Experimental results

TlSrLaCuO5 (in-plane Cu-O bond, for Cu-O, in the basal plane) was studied experimentally, and its bond length equals 1.881 Å. As measured, Zr4Co4Ge7 (V-phase, for Co-Co) is found to have a bond length of 2.62 Å. As measured, RuP2 (Pnnm, marcasite/loellingite type, four of the six cation-anion bonds, for Ru-P, 298 K) is found to have a bond length of 2.371 Å. Mn2P2O7 (shortest in octahedron, for Mn-O) was studied experimentally, and its bond length equals 2.08 Å. Ca2IN (for Ca-I) was studied experimentally, and its bond length equals 3.28 Å. As measured, KBH4 (Fm-3m, face-centred cubic, for K-B) is found to have a bond length of 3.36 Å. As measured, Ca7Si16O38(OH)2 (K-phase, average over silicate tetrahedra, for Si-O) is found to have a bond length of 1.598 Å. As measured, UAl4 (oI20, for U-Al) is found to have a bond length of 3.04 Å. As measured, NH4ClO4 (orthorhombic, for Cl-O) is found to have a bond length of 1.43 Å. As measured, Co(OH)2 (for Co-O) is found to have a bond length of 2.097 Å. As measured, Pu (Fm-3m, δ, fcc, for Pu-Pu) is found to have a bond length of 3.28 Å. As measured, Y0.6Pr0.4Ba2Cu3O7 (orthorhombic, Ba-O(2) bond, for Ba-O) is found to have a bond length of 2.9759 Å. InP (deduced from lattice constant, for In-P) was studied experimentally, and its bond length equals 2.541 Å. As measured, Al2SiO5 (andalusite, octahedral Al site, two intermediate bonds, for Al-O) is found to have a bond length of 1.89 Å. AlMoB (AlMoB type, oC12, for Mo-B) was studied experimentally, and its bond length equals 2.36 Å. SiO2 (Cc, α-tridymite, Si9 site, mean over SiO4 tetrahedron, for Si-O) was studied experimentally, and its bond length equals 1.581 Å. Cs3MnCl5 (I4/mcm, Cs3CoCl5 type, for Mn-Cl) was studied experimentally, and its bond length equals 2.347 Å. RbCoCl3 (P63/mmc, hexagonal, CsNiCl3 type, for Co-Cl) was studied experimentally, and its bond length equals 2.46 Å. As measured, La (longer of two near-neighbour distances, for La-La) is found to have a bond length of 3.77 Å. As measured, ZnCe (Pm-3m, CsCl type, for Zn-Ce) is found to have a bond length of 3.21 Å. As measured, UTl3 (Pm-3m, AuCu3 type, for U-Tl) is found to have a bond length of 3.31 Å. La(Fe0.90Al0.10)13 (amorphous, for Fe-Fe) was studied experimentally, and its bond length equals 2.55 Å. Li2ThN2 (P-3, shortest of four Li-N distances, from the X-ray structure, for Li-N) was studied experimentally, and its bond length equals 2 Å. As measured, In (A6, for In-In, 293 K) is found to have a bond length of 3.25 Å. As measured, Nb2O5 (I4/mmm, M, shortest of several, Nb(2)-O(7), for Nb-O, 298 K) is found to have a bond length of 1.636 Å. NH4HF2 (solid, N to F distance across N-H...F hydrogen bond, for N-F) was studied experimentally, and its bond length equals 2.8 Å. As measured, KCl (for K-Cl) is found to have a bond length of 3.139 Å. BaGe2 (I41/amd, alpha-ThSi2 type, high-pressure phase, for Ge-Ge) was studied experimentally, and its bond length equals 2.5 Å. As measured, K11Li(MnO4)4 (I-42m, for Li-O) is found to have a bond length of 1.92 Å. (NH4)4P4O12 (Cmce, P(2)-O(3), terminal oxygen, for P-O) was studied experimentally, and its bond length equals 1.483 Å. As measured, Rb2CrO4 (orthorhombic β-K2SO4 type, mean for one of two Rb sites, for Rb-O) is found to have a bond length of 3.19 Å. As measured, HoP5O14 (C2/c, monoclinic II, mean over coordination polyhedron, for Ho-O) is found to have a bond length of 2.344 Å.